[experimental] PdH0.75 (approximate; H content estimated from loading): bulk plasmon energy = 4.5 eV